Experimental results

When AgInSe2 (I-42d, chalcopyrite) is measured, the unit cell is a = 6.1 Å, c = 11.64 Å.
When Ca10(PO4)6Br2 (P63/m, apatite) is measured, the unit cell is a = 9.77 Å.
When Mg2Er (P63/mmc, MgZn2 type) is measured, the unit cell is c = 9.74 Å.
Researchers measured SmFeO3 (Pbnm setting) and found that its unit cell is a = 5.4 Å, b = 5.6 Å, c = 7.71 Å.